{"formula": "ZnGeO3 (R-3, ilmenite type, high-pressure phase, for Ge-O)", "source": "experimental", "bond length [Å]": 1.9}
{"formula": "ErRh4B4 (I41/acd, LuRu4B4 type, for Er-Rh)", "source": "experimental", "bond length [Å]": 2.9}
{"formula": "GeO2 (amorphous, for Ge-O)", "source": "experimental", "bond length [Å]": 1.7}
{"formula": "FeF2 (P42/mnm, rutile, four bonds to shared edges, for Fe-F)", "source": "experimental", "bond length [Å]": 2.1}
{"formula": "CdTe (tetrahedral structure, zinc blende or wurtzite, for Cd-Te)", "source": "experimental", "bond length [Å]": 2.8}
{"formula": "MnCl2(H2O)2 (for Mn-O)", "source": "experimental", "bond length [Å]": 2.1}
{"formula": "K3B3O6 (shorter of two B-O distances in B3O6 ring ion, for B-O)", "source": "experimental", "bond length [Å]": 1.3}
{"formula": "Ca0.92Na0.08FFeAs (P4/nmm, ZrCuSiAs type, for Fe-As)", "source": "experimental", "bond length [Å]": 2.4}
{"formula": "GdSi1.4 (Imma, α-GdSi2 type, shortest Gd-Si(1), Si-deficient, nominally GdSi2, for Gd-Si)", "source": "experimental", "bond length [Å]": 3}
{"formula": "Li (for Li-Li)", "source": "experimental", "bond length [Å]": 3}
{"formula": "O3 (solid, intramolecular distance in solid ozone, for O-O)", "source": "experimental", "bond length [Å]": 1.3}
{"formula": "ZnO (bulk sample, first O shell, for Zn-O, 20 K)", "source": "experimental", "bond length [Å]": 2}
{"formula": "V3O5 (P2/c, low-temperature monoclinic, V(12)-O(32), for V-O, 298 K)", "source": "experimental", "bond length [Å]": 2.1}
{"formula": "KOsNBr4(H2O)2 (Cmc21, for Os-N)", "source": "experimental", "bond length [Å]": 1.7}
{"formula": "SrYb2O4 (Pnma, CaFe2O4 type, shortest of several, for Yb-O)", "source": "experimental", "bond length [Å]": 2.2}
{"formula": "Fe2SiO4 (Fd-3m, gamma (spinel), mean of four bonds, tetrahedral Si site, for Si-O)", "source": "experimental", "bond length [Å]": 1.7}